Laboratory data

formula & method & hole mobility [cm²/(V s)] \\
\hline
CuInS2 (film, 1.2e+16 carriers per cm³, p-type, Cu/In = 1, successive ionic layer deposition) & experiment & 4.92 \\
Sb2Te3 (film, 2.1e+19 carriers per cm³, 98 nm thick film, 55.5 nm grains, Hall, 298 K) & experiment & 271 \\
GaAs (listed as (light) hole mobility, 298 K) & experiment & 400 \\
ZnO (film, 1.1e+18 carriers per cm³, p-type, 8% K-doped, on c-plane sapphire) & experiment & 3.27 \\
Cu2O (film, 1e+14 carriers per cm³, p-type, sputtered film on buffer layer, approximate) & experiment & 256 \\
ZnS (700 K) & experiment & 5 \\
ZnTe (zincblende, 300 K) & experiment & 50 \\
LaCuOS (P4/nmm, film, 1e+19 carriers per cm³, undoped epitaxial film, 298 K) & experiment & 0.5 \\
CdTe (F-43m, sphalerite, 298 K) & experiment & 50 \\
Ga0.47In0.53As (doping 1e16 cm-3, 300 K) & experiment & 300 \\
ZnO (film, 8.4e+17 carriers per cm³, wurtzite, p-type, N-doped, MOVPE on sapphire, Hall) & experiment & 4.55 \\
SiC (highest value obtained, drift, 300 K) & experiment & 40 \\